Reported measurements

GaAs (deep donor, +/0 transition, for EL2 (As antisite)) was studied experimentally, and its defect level above the valence band equals 770 meV.
As measured, InP (acceptor, on P site, for C, 4.2 K) is found to have a defect level above the valence band of 42 meV.
CuInSe2 (acceptor, from donor-acceptor pair line, for Cu vacancy) was studied experimentally, and its defect level above the valence band equals 45 meV.
As measured, GaAs (acceptor, approximate, for C) is found to have a defect level above the valence band of 27 meV.
GaAs (acceptor, Ga site, low concentration, for Zn) was studied experimentally, and its defect level above the valence band equals 31 meV.
As measured, GaP (acceptor, Ga site, low concentration, for Zn) is found to have a defect level above the valence band of 70 meV.
SiC (3C, acceptor, for Al) was studied experimentally, and its defect level above the valence band equals 270 meV.
As measured, Hg0.74Cd0.26Te (film, 2e+16 carriers per cm³, acceptor, compensated p-type MBE layer, composition approximate, for Li) is found to have a defect level above the valence band of 8.3 meV.
C (Fd-3m, diamond, acceptor, for B) was studied experimentally, and its defect level above the valence band equals 372 meV.
As measured, In0.53Ga0.47As (shallow acceptor, for Si) is found to have a defect level above the valence band of 25 meV.
As measured, ZnSe (acceptor, for N) is found to have a defect level above the valence band of 111 meV.
As measured, GaSb (acceptor, Sb site, for Ge) is found to have a defect level above the valence band of 9.5 meV.
SiC (P63mc, 6H, deep acceptor, tentative assignment, for boron-related D center, 150 to 320 K) was studied experimentally, and its defect level above the valence band equals 575 meV.
Ge (double acceptor, first level, for Be) was studied experimentally, and its defect level above the valence band equals 24 meV.
As measured, CdTe (hole trap depth, nearest-neighbour associate, for Cd vacancy-Br(Te) associate) is found to have a defect level above the valence band of 142 meV.
SiC (P63mc, 6H, acceptor, for B) was studied experimentally, and its defect level above the valence band equals 320 meV.